Experimental results

Eu0.5Ca0.5Fe2As2 (I4/mmm, ThCr2Si2 type, ordering of Eu2+ moments, approximate, in 50 Oe, for Eu) by measurement -> Néel temperature 9 K
IrRb2Cl6 by measurement -> Néel temperature 1.85 K
Ho (hexagonal, helical to paramagnetic) by measurement -> Néel temperature 133 K
EuCd2Sb2 by measurement -> Néel temperature 7.4 K
Ho0.9Th0.1 (P63/mmc, hcp, onset of helical order) by measurement -> Néel temperature 96 K
Tb by measurement -> Néel temperature 235 K
HoMn0.7Cr0.3O3 (Pnma, orthorhombic GdFeO3 type, lower of two Néel temperatures (Mn/Cr and Ho moments order separately)) by measurement -> Néel temperature 10 K
Pu3S4 by measurement -> Néel temperature 10 K
FeO (fcc Fe sublattice) by measurement -> Néel temperature 198 K
FeO (NaCl type) by measurement -> Néel temperature 198 K
Fe3Si4O10(OH)2 (minnesotaite) by measurement -> Néel temperature 28 K
MnSi (P213, B20, helical spin density wave) by measurement -> Néel temperature 29 K